[experimental] FeS (P-62c, troilite, 298 K): formation enthalpy = -101 kJ/mol
[experimental] GdAlO3 (perovskite, 298 K): formation enthalpy = -1780 kJ/mol
[experimental] Ni(OH)2 (β, 298 K): formation enthalpy = -542 kJ/mol
[experimental] LaF3: formation enthalpy = -1700 kJ/mol
[experimental] BeF2 (298 K): formation enthalpy = -1010 kJ/mol
[experimental] HgCl2 (298 K): formation enthalpy = -224 kJ/mol
[experimental] InCl (298 K): formation enthalpy = -201 kJ/mol
[experimental] NaNO2 (II): formation enthalpy = -359 kJ/mol
[experimental] TiCl3 (α, 298 K): formation enthalpy = -721 kJ/mol
[experimental] BiCl3 (298 K): formation enthalpy = -379 kJ/mol
[experimental] SrO (cubic): formation enthalpy = -604 kJ/mol
[experimental] Mg2V2O7 (298 K): formation enthalpy = -2830 kJ/mol
[experimental] TaCl2.5: formation enthalpy = -474 kJ/mol
[experimental] KCl (298 K): formation enthalpy = -438 kJ/mol
[experimental] NiSO4 (298 K): formation enthalpy = -874 kJ/mol
[experimental] FeSi: formation enthalpy = -75 kJ/mol
[experimental] Nd2(SeO3)3 (298 K): formation enthalpy = -2840 kJ/mol
[experimental] PuF4 (monoclinic): formation enthalpy = -1730 kJ/mol
[experimental] CaF2 (Fm-3m, fluorite, 298 K): formation enthalpy = -1220 kJ/mol
[experimental] MgO (periclase, 298.15 K): formation enthalpy = -601 kJ/mol
[experimental] Ag2FeSnS4 (298 K): formation enthalpy = -322 kJ/mol
[experimental] Ce(IO3)3 (298.15 K): formation enthalpy = -1390 kJ/mol
[experimental] W3O8 (monoclinic, 298 K): formation enthalpy = -2270 kJ/mol
[experimental] MgF2: formation enthalpy = -1100 kJ/mol
[experimental] CsNO2 (298.15 K): formation enthalpy = -369 kJ/mol
[experimental] FeAl2SiO5(OH)2 (chloritoid, 298 K): formation enthalpy = -3220 kJ/mol
[experimental] SnCl2 (298 K): formation enthalpy = -325 kJ/mol
[experimental] CrO3 (298 K): formation enthalpy = -571 kJ/mol
[experimental] Cu3Si: formation enthalpy = -14 kJ/mol
[experimental] Mg3Cd (P63/mmc, D019): formation enthalpy = -22 kJ/mol
[experimental] FeCl3: formation enthalpy = -405 kJ/mol
[experimental] MgWO4: formation enthalpy = -1520 kJ/mol